Reported measurements

According to lab measurements, RuBr3 (P6322) has a density of 5.4 g/cm³.